Values from experiment

composition & method & Vickers hardness [kgf/mm²] \\
\hline
Ir (as melted) & experiment & 370 \\
Co75B10Si15 (amorphous) & experiment & 943 \\
V (Im-3m, bcc) & experiment & 120 \\
HfN (Fm-3m, NaCl type) & experiment & 2000 \\
Ti2O3 (rhombohedral) & experiment & 980 \\
VN (microhardness, approximate) & experiment & 1520 \\
VC (film, HV0.02, pack-diffusion layer on 42CrMo4 steel) & experiment & 2536 \\
Ta0.9W0.1 (polycrystal, HV1, strip annealed 1800 °C 30 min) & experiment & 262 \\
TaB2 (film, boride layer grown by boriding the metal) & experiment & 2500 \\
Mo0.9751Ir0.0249 (411 K) & experiment & 339 \\
PuZn2 (Fd-3m, Cu2Mg type) & experiment & 390 \\
TiO2 (film, plasma-sprayed coating, HV0.5 load) & experiment & 570 \\
NbC (load 0.05 kgf) & experiment & 2400 \\
Au (polycrystal, annealed, 298 K) & experiment & 25 \\
Pu (P21/m, polycrystal, alpha, average of tensile specimens, 10 kg load, 298 K) & experiment & 265 \\
HfN (approximate, bulk or coating) & experiment & 1640 \\